{"formula": "Zn (99.997%, annealed, 300 K)", "source": "measured", "thermal conductivity [W/(m K)]": 130}
{"formula": "CdTe (impurities below 2e18 cm-3, 80 K)", "source": "measured", "thermal conductivity [W/(m K)]": 44}
{"formula": "Ge (diamond, 298 K)", "source": "measured", "thermal conductivity [W/(m K)]": 59}
{"formula": "Be2C (ceramic, pressed and sintered, in argon, 900 K)", "source": "measured", "thermal conductivity [W/(m K)]": 18}
{"formula": "AlN (ceramic, commercial substrate, 120 grade)", "source": "measured", "thermal conductivity [W/(m K)]": 120}
{"formula": "S (rhombic, 353 K)", "source": "measured", "thermal conductivity [W/(m K)]": 0.23}
{"formula": "Bi0.95Sb0.05 (lattice part, electronic part separated using magnetic field, along c, 80 K)", "source": "measured", "thermal conductivity [W/(m K)]": 2.1}
{"formula": "Fe2O3 (hematite, 473 K)", "source": "measured", "thermal conductivity [W/(m K)]": 7}
{"formula": "Ni (99% purity, 973 K)", "source": "measured", "thermal conductivity [W/(m K)]": 61}
{"formula": "Ge30P16Te8 (clathrate, 298 K)", "source": "measured", "thermal conductivity [W/(m K)]": 0.9}
{"formula": "U (Cmcm, α, 343 K)", "source": "measured", "thermal conductivity [W/(m K)]": 30}
{"formula": "In2O3 (ceramic, approximate value, 298 K)", "source": "measured", "thermal conductivity [W/(m K)]": 10}
{"formula": "C (amorphous, 200 K)", "source": "measured", "thermal conductivity [W/(m K)]": 1.2}
{"formula": "SiC (ceramic, α, polycrystalline ceramic, approximate, 298 K)", "source": "measured", "thermal conductivity [W/(m K)]": 100}
{"formula": "Mn (293 K)", "source": "measured", "thermal conductivity [W/(m K)]": 7.8}
{"formula": "Ge (n-type doped, bare substrate, 320 K)", "source": "measured", "thermal conductivity [W/(m K)]": 57}
{"formula": "TaB2 (hexagonal)", "source": "measured", "thermal conductivity [W/(m K)]": 16}
{"formula": "H2O (ice, along c, 273 K)", "source": "measured", "thermal conductivity [W/(m K)]": 2.3}
{"formula": "MgO (ceramic, 298 K)", "source": "measured", "thermal conductivity [W/(m K)]": 51}
{"formula": "Fe (298 K)", "source": "measured", "thermal conductivity [W/(m K)]": 74}
{"formula": "Pd (293 K)", "source": "measured", "thermal conductivity [W/(m K)]": 75}
{"formula": "LiF (cubic, 300 K)", "source": "measured", "thermal conductivity [W/(m K)]": 14}
{"formula": "BeO (673 K)", "source": "measured", "thermal conductivity [W/(m K)]": 92}
{"formula": "Si (1500 K)", "source": "measured", "thermal conductivity [W/(m K)]": 23}